According to lab measurements, Cu (fcc) has a cohesive energy of 3.54 eV per atom.